Reported measurements

Experiments find that CuCl (zincblende, 40 K) has a zone-centre LO phonon of 210 cm⁻¹. Experiments find that AlSb (298 K) has a zone-centre LO phonon of 339.9 cm⁻¹. Experiment gives LiH (Fm-3m, NaCl type) a zone-centre LO phonon of 1120 cm⁻¹. Experiment gives KI (at 77 or 295 K) a zone-centre LO phonon of 141 cm⁻¹.